Values from experiment

formula, source, diffusion coefficient [cm²/s]
"Na (solid at melting point, for Na, 371 K)", experimental, 1.64e-07
"Mn0.197Ni0.803 (intrinsic (partial) coefficient, for Ni, 1173 K)", experimental, 1.4e-11
"Si (for Al, 1273 K)", experimental, 1.9e-13
"Mn0.197Ni0.803 (intrinsic (partial) coefficient, for Ni, 1323 K)", experimental, 2.75e-10
"HgSe (interdiffusion, chalcogen saturated, extrapolated to pure compound, for Te, 723 K)", experimental, 3e-11
"La2Ni0.25Cu0.75O4 (K2NiF4 type, tracer D*, oxygen-excess (4+delta), for O, 973 K)", experimental, 2e-08
"Co1.19Fe1.81O4 (spinel, self-diffusion, for Fe, 1403 K)", experimental, 2.2e-11
"HgTe (interdiffusion, chalcogen saturated, extrapolated to pure compound, for Cd, 823 K)", experimental, 3e-10
"Nb (one of several experimental points at this temperature, for Nb, 2695 K)", experimental, 1.13e-08
"CoO (chemical diffusion coefficient, Li-doped x=11.8e-3, in air, for Co, 1273 K)", experimental, 3.7e-07
"Si (8.1e+19 carriers per cm³, n-type doped, for In, 1488 K)", experimental, 1.8e-12
"Cu0.72Zn0.28 (for Zn, 1093 K)", experimental, 4.6e-09
"AgCl (for Ag, 623 K)", experimental, 7.1e-08
"Si (for Ni, 1173 K)", experimental, 1.91e-05
"AgI (for Cl, 453 K)", experimental, 1.1e-10
"Fe (Fm-3m, γ, dilute solid solution, for W, 1373 K)", experimental, 3.9e-12